Measured properties

Na0.7TaS2 (powder, δ) by measurement -> unit cell a = 3.337 Å
Pu (beta, body-centered monoclinic, 463 K) by measurement -> unit cell a = 9.284 Å, b = 10.463 Å, c = 7.859 Å
(NPBr2)3 by measurement -> unit cell b = 13.35 Å
Se (R-3, rhombohedral Se6 (cyclohexaselenium), 293 K) by measurement -> unit cell a = 11.362 Å, c = 4.429 Å